{"formula": "SiO2 (amorphous, fused silica, neutron irradiated, then annealed at 925 C for 9 h)", "source": "experimental", "density [g/cm³]": 2.2045}
{"formula": "La0.85Sr0.15Ga0.9Mg0.1O3 (Pnma, orthorhombic)", "source": "experimental", "density [g/cm³]": 6.8}